## (NH4)2Ca(SO4)2(H2O) (koktaite)
Experimental results
density: 2.09 g/cm³

## WC
Experimental results
density: 15.67 g/cm³

## SiO2 (amorphous, electromelted quartz (type I))
Experimental results
density: 2.21 g/cm³

## Bi
Experimental results
density: 9.822 g/cm³

## Fe (printed as specific gravity)
Experimental results
density: 7.87 g/cm³

## CaAl12O19 (P63/mmc, hibonite, magnetoplumbite type, theoretical density)
Experimental results
density: 3.79 g/cm³

## NaCN (orthorhombic, 279 K)
Experimental results
density: 1.62 g/cm³

## Ti (α, hexagonal)
Experimental results
density: 4.506 g/cm³

## Ca (distilled and melted, 290.35 K)
Experimental results
density: 1.54 g/cm³

## PbS (cubic)
Experimental results
density: 7.58 g/cm³

## Cu8GeS6 (β, cubic, experimental density)
Experimental results
density: 5.08 g/cm³

## Rh3Ge4
Experimental results
density: 8.5 g/cm³